- Fe0.81Ga0.19: Curie temperature (measured) 712 °C